Experimental results

- WO3 (X-ray density): density (measured) 7.27 g/cm³
- KMn2(CrO4)2(OH)(H2O) (C2/m, natrochalcite type): density (measured) 3.09 g/cm³
- Pb(HSeO3)2 (orthorhombic, experimental density): density (measured) 5.19 g/cm³
- CsNO3 (298 K): density (measured) 3.7 g/cm³
- P4S4 (α, monoclinic, 290 K): density (measured) 2.22 g/cm³
- Mn2P2O7: density (measured) 3.7 g/cm³
- Mg2Al4Si5O18 (Cccm, low cordierite, hydrous, about 0.56 H2O and minor alkalis in channels): density (measured) 2.57 g/cm³
- PuO: density (measured) 13.9 g/cm³
- Sn (silvery metal): density (measured) 7.31 g/cm³
- HfC (Fm-3m, fcc B1): density (measured) 12.6 g/cm³
- Al2SiO5 (andalusite, 298 K): density (measured) 3.144 g/cm³
- Sr4OI6 (hexagonal, directly measured density): density (measured) 4.79 g/cm³
- Ag0.855Cd0.145 (85Ag-15Cd by weight): density (measured) 10.17 g/cm³
- Cu2GeS3 (high-temperature phase): density (measured) 4.45 g/cm³
- Lu2Fe17 (P63/mmc, Th2Ni17 type, X-ray density): density (measured) 8.536 g/cm³
- La: density (measured) 6.182 g/cm³